Laboratory data

CoCl2(H2O)6 was studied experimentally, and its monoclinic angle β equals 122.01 °. Fe3Se4 (powder, monoclinic, pseudo NiAs type, 372 K) was studied experimentally, and its monoclinic angle β equals 91.807 °.